Experimental results

composition, source, solid solubility [per cm³]
"Si (maximum, approximate, for Se)", experimental, 1e+17
"Si (read from a solubility chart, for P, 1273 K)", experimental, 4.5e+20
"GaAs (GaAs heavily doped with Te or Zn, approximate, for Li, 1073 K)", experimental, 2.3e+19
"Si (equilibrium, for Ga, 1373 K)", experimental, 3.5e+19
"GaP ((111)-oriented crystal, for Au, 1323 K)", experimental, 5e+14
"Si (for Tl, 1360 K)", experimental, 1.3e+17
"SiC (solubility limit, for Cr)", experimental, 3e+17
"Ge (maximum, approximate, for Co)", experimental, 2e+15
"Si (Si doped with 9e19 B per cm3, equilibrium with liquid phase, for Au, 1573 K)", experimental, 1.7e+17
"CdTe (at Cd pressure 8e5 Pa, for P, 1173 K)", experimental, 9e+19
"Si (flat part of annealed implant profile, for Er, 1573 K)", experimental, 1e+16
"Ge (maximum, for Ga, 923 K)", experimental, 5e+20
"CdTe (maximum, at Cd pressure of congruent sublimation, for Tl, 1170 K)", experimental, 1e+18
"SiC (P63mc, 6H, at above 2500 C, for Al)", experimental, 2e+21
"Si (maximum, equilibrium solubility limit, for Sb)", experimental, 7e+19
"Ge (maximum, for Au, 1158 K)", experimental, 4.1e+16